Reported measurements

Researchers measured Fe2O3 (at 535 nm, α) and found that its extinction coefficient is 0.84.
When GaP (at 326.3 nm) is measured, the extinction coefficient is 2.6.
Researchers measured Be (at 413.3 nm, 298 K) and found that its extinction coefficient is 3.1.
When Ag (at 4370 nm) is measured, the extinction coefficient is 33.
Researchers measured ZnSe (film, at 633 nm, evaporated, includes scattering loss) and found that its extinction coefficient is 0.0029.
Researchers measured Si (at 632.8 nm) and found that its extinction coefficient is 0.017.
Researchers measured Ni (at 620 nm) and found that its extinction coefficient is 3.6.
Researchers measured GaP (at 206.6 nm) and found that its extinction coefficient is 2.7.
When Cr (at 563.5 nm) is measured, the extinction coefficient is 4.4.
When InSb (at 9537 nm) is measured, the extinction coefficient is 0.00091.
When TaSi2 (P6222, at 12398 nm, C40, in the basal plane) is measured, the extinction coefficient is 17.
When Ag (at 532 nm) is measured, the extinction coefficient is 3.4.